Task: give the experimental result for SiC.
Answer: zone-centre LO phonon 970 cm⁻¹

Task: give the experimental result for InAs.
Answer: zone-centre LO phonon 233 cm⁻¹

Task: give the experimental result for GaN (P63mc, film, wurtzite, A1, heteroepitaxial, residual stress).
Answer: zone-centre LO phonon 734 cm⁻¹

Task: give the experimental result for BN (polycrystal, cubic, 300 K).
Answer: zone-centre LO phonon 1304 cm⁻¹

Task: give the experimental result for BeO (P63mc, wurtzite (bromellite), E1).
Answer: zone-centre LO phonon 1097 cm⁻¹

Task: give the experimental result for BaF2 (Fm-3m, fluorite, 298 K).
Answer: zone-centre LO phonon 331 cm⁻¹

Task: give the experimental result for Ga0.496In0.504P (film, InP-like LO mode, spontaneously ordered alloy, 298 K).
Answer: zone-centre LO phonon 360 cm⁻¹

Task: give the experimental result for MgO (Fm-3m, NaCl type).
Answer: zone-centre LO phonon 730 cm⁻¹

Q: What zone-centre LO phonon has been measured for CdS0.015Se0.985 (A1, upper of two modes, along c)?
A: 271.4 cm⁻¹.

Q: What zone-centre LO phonon has been measured for Ga0.47In0.53As (InAs-like mode of two-mode alloy)?
A: 233 cm⁻¹.

Task: give the experimental result for GaN (F-43m, zincblende, 300 K).
Answer: zone-centre LO phonon 730 cm⁻¹

Q: What zone-centre LO phonon has been measured for CdSe0.35Te0.65 (F-43m, zincblende, CdSe-like mode, 300 K)?
A: 192 cm⁻¹.

Q: What zone-centre LO phonon has been measured for ZnTe (F-43m, zincblende, 20 K)?
A: 210 cm⁻¹.

Q: What zone-centre LO phonon has been measured for ZnS (cubic)?
A: 349 cm⁻¹.

Task: give the experimental result for CuCl (ZnS structure).
Answer: zone-centre LO phonon 196 cm⁻¹

Q: What zone-centre LO phonon has been measured for AlAs (300 K)?
A: 402 cm⁻¹.

Task: give the experimental result for CdSe (hexagonal, A1, along c, 300 K).
Answer: zone-centre LO phonon 210 cm⁻¹

Task: give the experimental result for ZnO (P63mc, wurtzite, E1).
Answer: zone-centre LO phonon 588.3 cm⁻¹

Task: give the experimental result for ZnTe (298 K).
Answer: zone-centre LO phonon 207 cm⁻¹

Task: give the experimental result for CoO (Fm-3m, NaCl structure).
Answer: zone-centre LO phonon 542 cm⁻¹

Q: What zone-centre LO phonon has been measured for SiC (F-43m, 3C, zero-pressure value of fit to pressure-dependent data, 298 K)?
A: 972.7 cm⁻¹.

Q: What zone-centre LO phonon has been measured for Al0.88In0.12N (P63mc, film, wurtzite, A1, bottom of compositionally graded layer on GaN)?
A: 861 cm⁻¹.

Task: give the experimental result for CaF2 (Fm-3m, film).
Answer: zone-centre LO phonon 456 cm⁻¹

Q: What zone-centre LO phonon has been measured for TmTe (Fm-3m)?
A: 146 cm⁻¹.